## AlN (film, effective thin-film e31,f; epitaxial MOCVD on sapphire)
Lab-measured results
piezoelectric coefficient e31: -1.4 C/m²

## CdSe (hexagonal, class 6mm)
Lab-measured results
piezoelectric coefficient e31: -0.16 C/m²